{"formula": "Fe0.81Ga0.19 (polycrystal, A2, directionally grown rod, 120 mm/h, along rod axis, medium <001> texture, 74.1 MPa compressive prestress)", "source": "measured", "saturation magnetostriction [10⁻⁶]": 152}
{"formula": "Fe (Im-3m, bcc, along [111])", "source": "measured", "saturation magnetostriction [10⁻⁶]": -21.2}
{"formula": "Mn0.85Fe2.15O4 (along [111], 173 K)", "source": "measured", "saturation magnetostriction [10⁻⁶]": 32}
{"formula": "Fe0.938Si0.062 (3.2 wt% Si, along [111], 298 K)", "source": "measured", "saturation magnetostriction [10⁻⁶]": -4}
{"formula": "Ni90Pd10 (polycrystal, 90 K)", "source": "measured", "saturation magnetostriction [10⁻⁶]": -40}
{"formula": "CrO2 (powder)", "source": "measured", "saturation magnetostriction [10⁻⁶]": 5}
{"formula": "Fe0.413Co0.587 (polycrystal, 60 wt% Co)", "source": "measured", "saturation magnetostriction [10⁻⁶]": 70}
{"formula": "Fe0.71Al0.29 (polycrystal, untextured, slowly cooled from 750 C, 298 K)", "source": "measured", "saturation magnetostriction [10⁻⁶]": 13.3}
{"formula": "Fe80Si6B6C8 (amorphous, melt-quenched ribbon, 298 K)", "source": "measured", "saturation magnetostriction [10⁻⁶]": 32}
{"formula": "Fe (bcc, along [100], 298 K)", "source": "measured", "saturation magnetostriction [10⁻⁶]": 22.5}
{"formula": "Fe3Al (disordered bcc, quenched, disordered, along [100])", "source": "measured", "saturation magnetostriction [10⁻⁶]": 50}
{"formula": "Fe3O4 (along [100], 298 K)", "source": "measured", "saturation magnetostriction [10⁻⁶]": -15}
{"formula": "Co63Fe7Zr6Ta4B20 (amorphous)", "source": "measured", "saturation magnetostriction [10⁻⁶]": 1.7}
{"formula": "Y3Fe4.2Ga0.8O12 (along [111], 77 K)", "source": "measured", "saturation magnetostriction [10⁻⁶]": -2.1}
{"formula": "Tm3Fe5O12 (along [100], 298 K)", "source": "measured", "saturation magnetostriction [10⁻⁶]": 1}
{"formula": "Fe0.81Ga0.19 (polycrystal, A2, flame float-zoned rod, as grown, along rod axis, strong <001> texture, no prestress)", "source": "measured", "saturation magnetostriction [10⁻⁶]": 100}
{"formula": "Ni (fcc, along [100])", "source": "measured", "saturation magnetostriction [10⁻⁶]": -48}
{"formula": "Fe0.959Ge0.041 (along [100], 293 K)", "source": "measured", "saturation magnetostriction [10⁻⁶]": 26}
{"formula": "Fe78Si10B12 (amorphous)", "source": "measured", "saturation magnetostriction [10⁻⁶]": 35}
{"formula": "Fe (α, along [100])", "source": "measured", "saturation magnetostriction [10⁻⁶]": 22.2}
{"formula": "NiFe2O4 (Fd-3m, polycrystal, spinel, 298 K)", "source": "measured", "saturation magnetostriction [10⁻⁶]": -17}
{"formula": "Tb (hexagonal single-crystal coefficient lambda(gamma,2), 0 K value from data to 4.2 K, in the basal plane, 0 K)", "source": "measured", "saturation magnetostriction [10⁻⁶]": 8700}
{"formula": "Fe (rounded value, along [100], 298 K)", "source": "measured", "saturation magnetostriction [10⁻⁶]": 20}
{"formula": "Fe2.44Ti0.56O4 (along [100], 298 K)", "source": "measured", "saturation magnetostriction [10⁻⁶]": 170}
{"formula": "Fe73Al5Ga2P10B6Si4 (amorphous)", "source": "measured", "saturation magnetostriction [10⁻⁶]": 33}
{"formula": "Co96Zr4 (amorphous, film)", "source": "measured", "saturation magnetostriction [10⁻⁶]": 2}
{"formula": "Fe78Cr5B17 (amorphous, melt-spun metallic glass, 298 K)", "source": "measured", "saturation magnetostriction [10⁻⁶]": 13}
{"formula": "NiFe2O4 (polycrystal, 298 K)", "source": "measured", "saturation magnetostriction [10⁻⁶]": -33}
{"formula": "Ni (purity above 98%)", "source": "measured", "saturation magnetostriction [10⁻⁶]": -40}
{"formula": "Tb3Fe5O12 (along [111], 4.2 K)", "source": "measured", "saturation magnetostriction [10⁻⁶]": 2180}
{"formula": "Ni0.8Fe2.2O4 (Fd-3m, spinel, along [100], 293 K)", "source": "measured", "saturation magnetostriction [10⁻⁶]": -36}
{"formula": "Fe82.4Ga17.6C0.07 (value is (3/2)lambda100, not lambda100; water-quenched, along [100])", "source": "measured", "saturation magnetostriction [10⁻⁶]": 298}